Measured properties

Q: What refractive index has been measured for Cs2PdCl4 (least principal value)?
A: 1.556.

Q: What refractive index has been measured for GaAs (near bandgap wavelength, 298 K)?
A: 3.65.

Q: What refractive index has been measured for MgO (at 3000 nm)?
A: 1.69.

Task: give the experimental result for LiNbO3 (n0, in the basal plane).
Answer: refractive index 2.286

Q: What refractive index has been measured for SiO2 (amorphous, film, thermal oxide grown in pure oxygen)?
A: 1.458.

Task: give the experimental result for Mg1.86Fe0.14SiO4 (Pnma, at 589 nm, olivine, middle principal value).
Answer: refractive index 1.667

Q: What refractive index has been measured for KOCN (I4/mcm, at 589 nm, tetragonal, along c)?
A: 1.412.

Q: What refractive index has been measured for (NH4)2CuCl4(H2O)2 (at 589 nm, middle principal value)?
A: 1.671.

Task: give the experimental result for Cs2Mg(SO4)2(H2O)6 (at 434 nm, middle principal value).
Answer: refractive index 1.4957

Q: What refractive index has been measured for Te (at 10600 nm, in the basal plane, 293 K)?
A: 4.8.

Task: give the experimental result for Ca3(VO4)2 (about 2% Nd).
Answer: refractive index 1.89

Q: What refractive index has been measured for SiO2 (at 580 nm, quartz)?
A: 1.5438.